Reported measurements

As measured, Mg2SiO4 (Fd-3m, spinel, from measured heat capacity, volume, expansion and bulk modulus) is found to have a Grüneisen parameter of 1.2.

CaF2 (Fm-3m, fluorite, 298 K) was studied experimentally, and its Grüneisen parameter equals 1.8.

As measured, ZnS (298 K) is found to have a Grüneisen parameter of 0.76.

As measured, Al2O3 (thermodynamic, from αK_T/ρC_V) is found to have a Grüneisen parameter of 1.3.

As measured, Ta (derived from expansion, compressibility and heat capacity) is found to have a Grüneisen parameter of 1.8.

As measured, Ta0.55Rh0.45 (amorphous) is found to have a Grüneisen parameter of 1.7.

K (Im-3m, bcc) was studied experimentally, and its Grüneisen parameter equals 1.3.

Cu (lattice part, limit T near 0 K, as -dlnTheta0/dlnV) was studied experimentally, and its Grüneisen parameter equals 1.7.

As measured, InBi (P4/nmm, B10 tetragonal, approximate value, 298 K) is found to have a Grüneisen parameter of 0.6.

As measured, (Mg0.8Fe0.2)2SiO4 (spinel, thermodynamic, from measured Cp) is found to have a Grüneisen parameter of 1.2.

Mo (Im-3m, bcc) was studied experimentally, and its Grüneisen parameter equals 1.6.

Bi (from measured expansion, compressibility, heat capacity, 298 K) was studied experimentally, and its Grüneisen parameter equals 1.1.

CaMoO4 (Hill average from single-crystal elastic constants, 293 K) was studied experimentally, and its Grüneisen parameter equals 0.88.